Experimental results

Be (hexagonal, 293 K) by measurement -> density 1.87 g/cm³